Measured properties

Experiment gives Dy a melting point of 1685 K.
Experiments find that CaSO4 has a melting point of 1673 K.
Experiment gives Zr (Im-3m, β (bcc)) a melting point of 2125 K.
Experiments find that MnBr2 (CdI2 type) has a melting point of 971 K.